Experiments find that Ir (atomisation enthalpy) has a cohesive energy of 665 kJ/mol.